{"formula": "Fe0.105Ni0.895 (polycrystal, 90 wt% Ni)", "source": "measured", "saturation magnetostriction [10⁻⁶]": -25}